Laboratory data

In the laboratory, Na2PdS2 (Cmc21, orthorhombic, shorter of two Pd-S distances, for Pd-S) shows a bond length of 2.35 Å.
In the laboratory, K2MoO4 (C2/m, for Mo-O) shows a bond length of 1.76 Å.
In the laboratory, KLi2AlSi4O10F2 (1M mica, mean tetrahedral bond length, for Si-O) shows a bond length of 1.619 Å.
In the laboratory, NbO2 (rutile type, other two of the six M-X bonds, for Nb-O) shows a bond length of 2.005 Å.
According to lab measurements, CrN (for Cr-N) has a bond length of 2.07 Å.
According to lab measurements, Mg2Al4Si5O18 (Cccm, cordierite, mean of MgO6 octahedron, for Mg-O) has a bond length of 2.11 Å.
According to lab measurements, Sr1.9Eu0.1Si5N8 (Pmn21, mean, Si1 site, for Si-N) has a bond length of 1.726 Å.
According to lab measurements, CaAl2Si2O8 (P-1, anorthite, mean of T2ozi site, for Si-O) has a bond length of 1.61 Å.
According to lab measurements, VS4 (short metal-metal pair distance in paired chain, for V-V) has a bond length of 2.83 Å.
According to lab measurements, CaBePO4F (herderite, for Be-F) has a bond length of 1.67 Å.
According to lab measurements, Gd2Si2O7 (mean over SiO4 tetrahedra, for Si-O) has a bond length of 1.629 Å.
In the laboratory, Lu2Cl2C (P-3m1, 1T, for Lu-Cl) shows a bond length of 2.689 Å.